composition, source, isomer shift [mm/s]
"SrFe4Cr8O19 (4f1 site, relative to Rh, paramagnetic, for Fe, 295 K)", experimental, 0.28